| formula | Debye temperature [K], experimental |
|---|---|
| Rb8Na16Ge136 (type-II clathrate, diffraction) | 220 |
| Rh (limit T to 0 K, calorimetric) | 512 |
| Gd (approximate value) | 170 |
| MgAl2O4 (elastic, 300 K) | 862 |
| Ta (bcc, calorimetric, 0 K) | 247 |
| AgInTe2 (extrapolated to 0 K) | 155.9 |
| Cu (fitted where Cm = half of 3R, calorimetric) | 315 |
| Bi (from elastic constants, elastic) | 111 |
| ZnS (F-43m, zinc blende, effective value at T, above true T^3 region, calorimetric, 19 K) | 270 |
| Ni75Al19Nb6 (from elastic moduli, Leibfried method, elastic) | 464 |
| Ba8Pd3.3Ge42.5 (calorimetric) | 260 |
| BaB6 | 824 |
| Au (Fm-3m, fcc, from specific heat between θ/2 and θ, calorimetric) | 185 |
| Eu0.1Co4Sb12 (filled skutterudite, nominal filling, 7.9% void occupancy found, calorimetric) | 291 |
| Rb (approximate value) | 55 |
| Ba8Au6.10Si39.90 (type-I clathrate, fit including Einstein modes, calorimetric) | 326 |
| Ca (Debye fit to heat capacity where Cv is about half the Dulong-Petit value, calorimetric) | 230 |
| Tl (calorimetric, 18.36 K) | 94 |
| Au (Fm-3m, fcc) | 165 |
| Ag (fitted to specific heat curve, calorimetric) | 215 |
| O2 (solid, low-temperature limit, calorimetric) | 104.5 |
| Hf (P63/mmc, hcp, diffraction, 298 K) | 217 |
| InSb | 202 |
| Ti (at T about half the Debye temperature, calorimetric) | 355 |